Measured properties

Hg2I2 (298 K) by measurement -> formation enthalpy -28.91 kcal/mol
Zn(NO3)2(H2O)4 (298 K) by measurement -> formation enthalpy -405.76 kcal/mol
BeF2 (α, 298 K) by measurement -> formation enthalpy -245.4 kcal/mol
NaNO3 by measurement -> formation enthalpy -111.76 kcal/mol
K2S2O5 by measurement -> formation enthalpy -370.2 kcal/mol
UGe2 (298 K) by measurement -> formation enthalpy -20.9 kcal/mol
HAuBr4(H2O)5 (298 K) by measurement -> formation enthalpy -398.5 kcal/mol
BaMoO4 (298 K) by measurement -> formation enthalpy -368.5 kcal/mol
Ni3Si (298 K) by measurement -> formation enthalpy -33.5 kcal/mol
LaS2 (298 K) by measurement -> formation enthalpy -148.3 kcal/mol
HoAs (298 K) by measurement -> formation enthalpy -72 kcal/mol
AgNO2 by measurement -> formation enthalpy -11.3 kcal/mol
TaB2 (P6/mmm, AlB2 type, 298 K) by measurement -> formation enthalpy -52 kcal/mol
Sb2O5 (cubic, 298 K) by measurement -> formation enthalpy -234.4 kcal/mol
Nd2(SO4)3 (298 K) by measurement -> formation enthalpy -948.1 kcal/mol
(NH3OH)2SO4 by measurement -> formation enthalpy -280.1 kcal/mol
KO2 (298 K) by measurement -> formation enthalpy -67.6 kcal/mol
SrO2 (298 K) by measurement -> formation enthalpy -153.6 kcal/mol
Al18B4O33 (298 K) by measurement -> formation enthalpy -4236.5 kcal/mol
PbS by measurement -> formation enthalpy -22.35 kcal/mol
BaCrO4 (298 K) by measurement -> formation enthalpy -348.8 kcal/mol
NaO2 (298 K) by measurement -> formation enthalpy -62.2 kcal/mol
Ba2SiO4 (298 K) by measurement -> formation enthalpy -549.03 kcal/mol
CaSO4 (anhydrite (insoluble), 298 K) by measurement -> formation enthalpy -342.76 kcal/mol
CaH2 (298 K) by measurement -> formation enthalpy -46.2 kcal/mol
BeS (F-43m, zincblende, 298.15 K) by measurement -> formation enthalpy -56 kcal/mol
CuSO4(H2O)3 (298 K) by measurement -> formation enthalpy -402.3 kcal/mol
Na2MoO4 (298 K) by measurement -> formation enthalpy -364 kcal/mol
RbTiCl3 by measurement -> formation enthalpy -246.6 kcal/mol
CdSO4 (298 K) by measurement -> formation enthalpy -222.5 kcal/mol
BiF3 (298 K) by measurement -> formation enthalpy -211 kcal/mol
ZnSO4 (298 K) by measurement -> formation enthalpy -234.55 kcal/mol